{"formula": "SmRh4B4", "source": "measured", "superconducting temperature [K]": 2.75}
{"formula": "Sn (white)", "source": "measured", "superconducting temperature [K]": 3.7}
{"formula": "Bi4O4S3", "source": "measured", "superconducting temperature [K]": 8.6}
{"formula": "Bi2Sr2CaCu2O8 (oxygen-excess O8+delta)", "source": "measured", "superconducting temperature [K]": 87}
{"formula": "TaNb2HfZrTi (bcc, spark plasma sintered)", "source": "measured", "superconducting temperature [K]": 7.8}
{"formula": "TaC (Fm-3m, NaCl type, 0.5% vacancies)", "source": "measured", "superconducting temperature [K]": 10.4}
{"formula": "V3Si (Pm-3n, A15)", "source": "measured", "superconducting temperature [K]": 15.7}
{"formula": "La1.775Sr0.225CuO4 (tetragonal)", "source": "measured", "superconducting temperature [K]": 29}
{"formula": "MgB2 (11B isotope)", "source": "measured", "superconducting temperature [K]": 39.2}
{"formula": "V3Si (Pm-3n, A15)", "source": "measured", "superconducting temperature [K]": 16.7}
{"formula": "CuS (CuS type (hexagonal))", "source": "measured", "superconducting temperature [K]": 1.62}
{"formula": "Nb0.67Ta0.33", "source": "measured", "superconducting temperature [K]": 6.81}
{"formula": "CeCu2Si2", "source": "measured", "superconducting temperature [K]": 0.65}
{"formula": "V0.26Zr0.74 (approximate)", "source": "measured", "superconducting temperature [K]": 5.9}
{"formula": "LaRu4P12 (filled skutterudite)", "source": "measured", "superconducting temperature [K]": 7}
{"formula": "GdBa2Cu3O6.9 (powder, approximate, oxygen deficiency about 0.1)", "source": "measured", "superconducting temperature [K]": 90}